Reported measurements

- InSb (solid under melt-growth conditions): thermal conductivity (measured) 0.047 W/(cm K)
- W (2000 K): thermal conductivity (measured) 1.1 W/(cm K)